Experimental results

[lab-measured] ErNi2Sn2 (tetragonal): Curie-Weiss temperature = -2.5 K
[lab-measured] Sn0.9Mn0.1Te (Fm-3m, 1e+21 carriers per cm³, NaCl type, p-type, Sn-rich solid solution): Curie-Weiss temperature = 16 K